Measured properties

Researchers measured ZnSiP2 (I-42d, polycrystal, chalcopyrite, 298 K) and found that its linear thermal expansion coefficient is 4.4 10⁻⁶/K.

When W (293 K) is measured, the linear thermal expansion coefficient is 4.64 10⁻⁶/K.

When Pd (373 K) is measured, the linear thermal expansion coefficient is 12.2 10⁻⁶/K.

When Pt0.826Rh0.174 (Fm-3m, fcc, Pt-10% Rh, taken as weight percent, 295 to 1073 K) is measured, the linear thermal expansion coefficient is 10.6 10⁻⁶/K.